Reported measurements

compound & method & unit cell \\
\hline
BaHgSnSe4 (orthorhombic) & experiment & a = 22.441 Å, b = 22.76 Å, c = 13.579 Å \\
HgAl2S4 (I-4, defect chalcopyrite, 298 K) & experiment & a = 5.488 Å, c = 10.26 Å \\
Ca9SrO(PO4)6 (H5_7 type) & experiment & a = 9.45 Å, c = 6.89 Å \\
TaMn2 (P63/mmc, C14) & experiment & a = 4.87 Å, c = 7.95 Å \\
Pb5Sb4S11 (boulangerite, orthorhombic cell) & experiment & a = 21.24 Å, b = 23.51 Å, c = 4.04 Å \\
La2CuO4 (powder, Abma setting, annealed 800 C in Ar, slightly oxygen deficient) & experiment & a = 5.356 Å, b = 5.408 Å, c = 13.15 Å \\
Ca5Si6O16(OH)2(H2O)7 (tobermorite 14 A, orthorhombic subcell, I2mm setting) & experiment & a = 5.63 Å, b = 3.71 Å, c = 27.99 Å \\
SmNi2B2C (I4/mmm, 298 K) & experiment & c = 10.254 Å \\
HfRe2 (P63/mmc, C14) & experiment & a = 5.258 Å, c = 8.611 Å \\
Cr2O3 (R-3c, eskolaite, α-Al2O3 type, 299 K) & experiment & a = 4.954 Å, c = 13.584 Å \\
SiC (cubic) & experiment & a = 4.35 Å \\
Ag2Te (cubic) & experiment & a = 5.29 Å \\